[lab-measured] ThS2.5 (tetragonal): density = 6.92 g/cm³
[lab-measured] CdGa2Se4 (I-4, defect chalcopyrite): density = 5.32 g/cm³
[lab-measured] SrTiO3 (293 K): density = 5.122 g/cm³
[lab-measured] Na4SnS4 (tetragonal, directly measured): density = 2.64 g/cm³
[lab-measured] Pb4Mo4VSbS15 (merelaniite, calculated from X-ray cell): density = 4.895 g/cm³
[lab-measured] P4S10 (specific gravity at 17 C, 290 K): density = 2.09 g/cm³
[lab-measured] Na2SO4 (Fddd, thenardite, specific gravity of mineral): density = 2.7 g/cm³
[lab-measured] TaC (theoretical density): density = 14.5 g/cm³
[lab-measured] CeB6: density = 4.82 g/cm³
[lab-measured] PbFe3(OH)6(SO4)(AsO4) (beudantite, printed as specific gravity): density = 4.3 g/cm³
[lab-measured] ZnS (P63mc, wurtzite, artificial, 0.15% Fe total impurity, 298 K): density = 4.087 g/cm³
[lab-measured] Cu: density = 9 g/cm³
[lab-measured] SiO2 (amorphous, fibre): density = 2.19 g/cm³
[lab-measured] BaAl2Si2O8(H2O) (cymrite): density = 3.41 g/cm³
[lab-measured] CaMn14SiO24 (braunite, ordered variety, tetragonal): density = 4.73 g/cm³
[lab-measured] C (listed as crystal, 298 K): density = 3.52 g/cm³
[lab-measured] MnSn(BO3)2 (tusionite): density = 4.73 g/cm³
[lab-measured] LaSCl (Pbca, powder, orthorhombic, α-CeSI type, X-ray density): density = 4.16 g/cm³
[lab-measured] Ti (polycrystal, commercial purity, ASTM grade 1): density = 4.51 g/cm³
[lab-measured] Na5K1.5Ca(Al6Si6O24)(SO4)(OH)0.5(H2O) (alloriite): density = 2.35 g/cm³
[lab-measured] Fe3Al2Si3O12 (Ia-3d, almandine garnet, from unit cell): density = 4.312 g/cm³
[lab-measured] Sb2O3 (Pccn, valentinite): density = 5.7 g/cm³
[lab-measured] Na2TeO4 (Pbcn, orthorhombic): density = 4.28 g/cm³
[lab-measured] InAs (solid at melting point, 1215 K): density = 5.5 g/cm³
[lab-measured] RbCa(VO3)3(H2O)5 (orthorhombic): density = 3.16 g/cm³
[lab-measured] HF (solid, 179.4 K): density = 1.653 g/cm³
[lab-measured] MnO (Fm-3m, manganosite): density = 5.36 g/cm³
[lab-measured] CsBr (cubic): density = 4.44 g/cm³
[lab-measured] Cu0.706Zn0.294 (polycrystal, 70-30 brass by weight): density = 8.53 g/cm³
[lab-measured] GeO2 (quartz structure): density = 4.23 g/cm³
[lab-measured] Hf2Si (tetragonal, calculated from lattice constants): density = 11.7 g/cm³
[lab-measured] Ag0.904Cd0.096: density = 10.29 g/cm³